The valence and conduction bands of Bi2Sn2O7 are separated by 2.75 eV.

Pb2Ge(SeO3)4 is a wide-gap material whose gap is around 4.1 eV.